Reported measurements

formula	effective paramagnetic moment (measured) [μB]
GdCuAl (Fe2P type, for Gd)	8.2
Ni(NO3)2(H2O)6 (for Ni)	3.24
MnGeO3 (R-3, ilmenite, fit above 300 K, for Mn)	5.86
LiCrO2 (R-3m, polycrystal, α-NaFeO2 type, fitted above 400 K, for Cr)	3.57
K3NiF6 (temperature-dependent moment, for Ni, 195 K)	2.3
Ru(NH3)6Cl3 (for Ru, 90 K)	1.85
Tb2(SO4)3(H2O)8 (for Tb, 298 K)	9.4
FeBr2 (hexagonal, for Fe)	5.62
Cs2RhCl6 (Fm-3m, K2PtCl6 type, for Rh, 298 K)	1.78
NdAu2Si2 (for Nd)	3.62
In4CrI6 (for Cr)	4.6
PuCoGa5 (P4/mmm, Curie-Weiss fit with constant term, for Pu)	0.68
HoAg2In (Fm-3m, L2_1 (Heusler), for Ho)	10.23
TmCoSn (Pnma, TiNiSi type, for Tm)	7.75
PrCu2Si2 (for Pr)	3.41
NpBe13 (Fm-3c, polycrystal, NaZn13 type, Curie-Weiss fit below 70 K, for Np)	2.35
CrS (fit above 560 K, for Cr)	4.6
NdOs4As12 (Im-3, filled skutterudite, low-temperature Curie-Weiss range, below about 60 K, for Nd)	2.5
K2RuCl5 (temperature-dependent, Ru-Ru interaction in chloro-bridged dimer, for Ru, 80 K)	1.14
HoNiSi2 (Cmcm, CeNiSi2 type, for Ho)	10.6
KCoF3 (perovskite, for Co)	5.3
Sm2(SO4)3(H2O)8 (for Sm)	1.54
NiSO4(H2O)6 (for Ni)	3.2
FePt3 (Pm-3m, Cu3Au type, from staggered susceptibility at antiferromagnetic wave vector, for Fe)	4
TbZn2 (Imma, KHg2 type, for Tb)	9.62
NiI2 (for Ni, 293 K)	3.25
Sm2S3 (for Sm, 293 K)	1.55
La2NiO4 (approximate, high-temperature Curie-Weiss region above 200 K, for Ni)	3
Zr0.92Ti0.08Zn2	1.33
KO2 (III, per O2- molecular ion, for O)	2.1
GdOs2Si2 (for Gd)	8.04
K2RuCl6 (for Ru, 300 K)	2.96